- Yb5(BO3)2F9: unit cell (experimental) a = 20.28 Å, b = 6.03 Å, c = 8.2 Å
- Sm1.32Pb1.68Ge1.67Se7 (hexagonal): unit cell (experimental) a = 10.46 Å
- Dy2Co3Ge5 (Lu2Co3Si5 type): unit cell (experimental) a = 9.63 Å, b = 11.8 Å, c = 5.71 Å
- NiI2(H2O)6 (hexagonal): unit cell (experimental) a = 7.67 Å, c = 4.87 Å
- KZn13 (Fm-3c, D2_3): unit cell (experimental) a = 12.34 Å
- K2CaFe(NO2)6 (J2_1 or related): unit cell (experimental) a = 10.21 Å
- Li2Ni2Mo3O12: unit cell (experimental) a = 10.42 Å, b = 17.52 Å, c = 5.07 Å
- CaCsP3O9: unit cell (experimental) a = 7.52 Å, b = 12.77 Å, c = 10.06 Å
- Na2Y8(SiO4)6(OH)2 (P63/m, apatite): unit cell (experimental) a = 9.34 Å, c = 6.78 Å
- CuLa3SiS7 (hexagonal): unit cell (experimental) c = 5.75 Å
- Mg17La2 (P63/mmc, Ni17Th2 type): unit cell (experimental) a = 10.38 Å
- NiTa2O6 (trirutile): unit cell (experimental) a = 4.7 Å, c = 9.1 Å
- Pb7Sb8S19 (heteromorphite): unit cell (experimental) a = 13.6 Å, b = 11.93 Å, c = 21.22 Å
- LaS1.44: unit cell (experimental) a = 8.72 Å
- Ga2O3 (Fd-3m, γ): unit cell (experimental) a = 8.3 Å
- Ca0.5Th0.5F3 (DO6, small cell, a smaller by sqrt(3)): unit cell (experimental) a = 4.04 Å, c = 7.19 Å
- Cr5B3 (tetragonal): unit cell (experimental) a = 5.47 Å
- (SmS)1.25TiS2 (TiS2 (H) subcell of misfit layer compound, a-unique setting): unit cell (experimental) a = 3.45 Å, b = 5.82 Å, c = 21.99 Å
- MoSe2 (hexagonal): unit cell (experimental) a = 3.3 Å, c = 12.8 Å
- Sr3C60 (fcc): unit cell (experimental) a = 14.14 Å
- Ce (Im-3m, δ): unit cell (experimental) a = 4.12 Å
- Ni0.84Li2.16N (P6/mmm): unit cell (experimental) a = 3.77 Å, c = 3.52 Å
- FeOOH (feroxyhyte (δ')): unit cell (experimental) a = 2.93 Å, c = 4.6 Å
- Cu2(UO2)2V2O8(OH)2(H2O)6 (sengierite): unit cell (experimental) a = 10.6 Å, c = 10.09 Å